Values from experiment

Experiment gives SrTiO3 (cubic, transverse) an electron mass of 1.5 m_e. Experiment gives AlAs (F-43m, zincblende, X valley, longitudinal) an electron mass of 0.97 m_e. Experiments find that Si (transverse, 298 K) has an electron mass of 0.192 m_e. Experiments find that KBr (polaron mass, at 5 K or lower, 5 K) has an electron mass of 0.7 m_e. Experiments find that GaSb (density-of-states, from absorption edge shift in degenerate n-type samples) has an electron mass of 0.052 m_e. Experiment gives Si (under uniaxial strain, transverse) an electron mass of 0.1905 m_e. Experiment gives GaAs (probably density-of-states) an electron mass of 0.068 m_e. Experiment gives Mg2Si0.3Sn0.7 (polycrystal, 1.7e+20 carriers per cm³, density-of-states, n-type, Sb-doped, two conduction bands) an electron mass of 1.41 m_e. Experiments find that ZnO (9.3e+16 carriers per cm³, hexagonal, along c) has an electron mass of 0.21 m_e. Experiments find that InSb (1e+19 carriers per cm³, heavily doped, raised by band non-parabolicity) has an electron mass of 0.06 m_e. Experiments find that Ag2S (Im-3m, polycrystal, β, argentite) has an electron mass of 0.23 m_e. Experiments find that Si (band curvature, transverse, 298 K) has an electron mass of 0.192 m_e. Experiment gives Ge (L valley, transverse) an electron mass of 0.0807 m_e. Experiments find that Si (Fd-3m, diamond, single averaged value) has an electron mass of 1.09 m_e. Experiment gives CdS (from Cl donor Zeeman splitting, in the basal plane) an electron mass of 0.19 m_e. Experiment gives GaAs (conductivity and density-of-states, 300 K) an electron mass of 0.067 m_e. Experiment gives CuInSe2 (I-42d, chalcopyrite) an electron mass of 0.1 m_e. Experiment gives GaN (weighted average over directions) an electron mass of 0.2 m_e. Experiment gives InSb (band edge, 10 to 60 K) an electron mass of 0.0139 m_e. Experiments find that Sn (semiconducting tin) has an electron mass of 0.023 m_e. Experiments find that GaAs (Γ conduction band minimum) has an electron mass of 0.067 m_e. Experiments find that InAs0.145Sb0.855 (film, at Fermi level 5.3 meV, extrapolated to zero field) has an electron mass of 0.0105 m_e. Experiment gives CdS an electron mass of 0.235 m_e. Experiments find that AlSb (F-43m, zinc blende, transverse) has an electron mass of 0.26 m_e.